Values from experiment

formula	activation energy of ionic conduction (lab-measured) [eV]
Ce0.82Dy0.155Sr0.025O2 (ceramic, grain conductivity, sintered at 1300 C, oxygen-deficient, for O, 523 to 773 K)	0.88
Na2Mg2TeO6 (for Na)	0.34